Laboratory data

## Ca5Si6O16(OH)2 (at 589 nm, riversideite)
Experimental results
refractive index: 1.601

## Hg0.795Cd0.205Te (at 20000 nm, 80 K)
Experimental results
refractive index: 3.68

## Al2O3 (at 589 nm, 6-coordinated Al, mean over crystal directions if anisotropic)
Experimental results
refractive index: 1.766

## Zn2PO4OH (at 589 nm, least principal value)
Experimental results
refractive index: 1.66

## AlP (at indirect band gap photon energy)
Experimental results
refractive index: 2.97

## CaSO4 (at 589 nm, anhydrite, middle principal value)
Experimental results
refractive index: 1.577

## ZnS (at 4300 nm, Kodak Irtran 2)
Experimental results
refractive index: 2.249

## Ca3Al2Si3O12 (Ia-3d, at 589 nm, grossular garnet)
Experimental results
refractive index: 1.73

## BaSO4 (Pnma, at 589 nm, baryte, middle principal value, 843 K)
Experimental results
refractive index: 1.6283

## Y2O3 (film, at 546 nm)
Experimental results
refractive index: 1.79

## BP (at 589 nm, cubic)
Experimental results
refractive index: 3.1

## PbSO4 (at 656.3 nm, anglesite, C line, middle principal value, 293 K)
Experimental results
refractive index: 1.875

## NH4H2PO4 (at 589 nm, body-centered tetragonal, along c)
Experimental results
refractive index: 1.479

## Ba(UO2)2(PO4)2(H2O)12 (at 589 nm, uranocircite I, least principal value)
Experimental results
refractive index: 1.562

## Be2BO3OH (at 589 nm, middle principal value)
Experimental results
refractive index: 1.591

## SiO (amorphous, film, at 190.7 nm)
Experimental results
refractive index: 1.746